Fe0.1Rh0.9 (fcc, quenched from 1200 °C in H2) was studied experimentally, and its unit cell equals a = 3.79 Å.